Values from experiment

composition & method & Curie-Weiss temperature [K] \\
\hline
TbCuAl (Fe2P type) & experiment & 42 \\
Ge0.995Mn0.005Te (polycrystal, 1.2e+21 carriers per cm³, rhombohedrally distorted NaCl) & experiment & 1.7 \\
UAuPt4 (F-43m, polycrystal, AuBe5 type, fit above 150 K) & experiment & -154 \\
Fe0.732Al0.268 (Curie-Weiss fit between 1350 and 1500 K) & experiment & 951 \\
MnO (fit above 120 K) & experiment & -680 \\
Gd2Mo2O7 (Fd-3m, pyrochlore) & experiment & 66.3 \\
HoRh2Si2 & experiment & 3 \\
YMn4Al8 (I4/mmm, ThMn12 type) & experiment & 5 \\